Laboratory data

[measured] Li2SO4 (face-centred cubic, for Tl, 863 to 1093 K): activation energy of diffusion = 0.19 eV